- Cu2SnS3 (298 K): unit cell (experimental) a = 5.436 Å
- Hg2P2Se6 (monoclinic): unit cell (experimental) b = 11.377 Å
- Ca2(SiO3(OH))F(H2O) (bultfonteinite, triclinic cell): unit cell (experimental) a = 10.99 Å, b = 8.18 Å, c = 5.67 Å
- LaBi (Fm-3m, NaCl type): unit cell (experimental) a = 6.58 Å
- MoBe2 (P63/mmc, MgZn2 type (C14)): unit cell (experimental) a = 4.43 Å, c = 7.28 Å
- AuIn0.9Sb0.1 (TlI type): unit cell (experimental) a = 4.3 Å, b = 10.582 Å, c = 3.58 Å
- Zr5Si3 (P63/mcm, impurity-stabilised (C, N, B or O)): unit cell (experimental) a = 7.87 Å, c = 5.547 Å
- Na6Ge2S7: unit cell (experimental) a = 9.094 Å, b = 10.437 Å, c = 15.464 Å